Values from experiment

KDy(SO4)2(H2O) (P21/c, at 488 nm, greatest principal value, 298 K) by measurement -> refractive index 1.6
CoTh(NO3)6(H2O)8 (at 589 nm, greatest principal value) by measurement -> refractive index 1.5